Laboratory data

CuInS2 (I-42d, roquesite, chalcopyrite type, from X-ray cell) by measurement -> density 4.74 g/cm³
Na2BeF4 (γ', monoclinic, 293 K) by measurement -> density 2.477 g/cm³
Zn3N2 (cubic) by measurement -> density 6.4 g/cm³
ZrH2 (298 K) by measurement -> density 5.61 g/cm³
CdSb by measurement -> density 6.66 g/cm³
Fe0.879Si0.121 (polycrystal, Fe-6.5 wt% Si, rapidly quenched ribbon) by measurement -> density 7.48 g/cm³
AgGaGe4Se10 (orthorhombic γ-phase, calculated from X-ray cell) by measurement -> density 4.7589 g/cm³
Mg2SiO4 (forsterite, given as specific gravity) by measurement -> density 3.2 g/cm³